NaOH (at 589 nm, orthorhombic, middle principal value) | lab-measured | refractive index 1.47
SiO2 (at 396 nm, quartz, right-handed circular component, light along optic axis, right-handed quartz, in the basal plane) | lab-measured | refractive index 1.5581
Ca5(PO4)3Cl (P21/c, at 589 nm, chlorapatite, monoclinic, least principal value) | lab-measured | refractive index 1.665
S (at 589 nm, rhombic α, greatest principal value, 298 K) | lab-measured | refractive index 2.2454
Ba2NaNb5O15 (at 457.9 nm, along b) | lab-measured | refractive index 2.4266
CdTe (at 1550 nm) | lab-measured | refractive index 2.7384
LiYF4 (n_infinity, electronic long-wavelength limit, in the basal plane) | lab-measured | refractive index 1.447
Y4Al3Si5O18(OH)5 (at 589 nm, vyuntspakhkite, single value for biaxial mineral) | lab-measured | refractive index 1.692